By experiment, one obtains for Gd0.834Dy0.166 a Curie temperature of 269 K. Measurements on Pd0.97Gd0.03 yield a Curie temperature of 2 K. Measurements on Er0.86Gd0.14Al2 (Fd-3m, polycrystal, MgCu2 type, approximate; broad zero-field heat capacity anomaly at 15 to 30 K) yield a Curie temperature of 40 K. Measurements on Tb (screw to ferromagnetic transition) yield a Curie temperature of 218 K.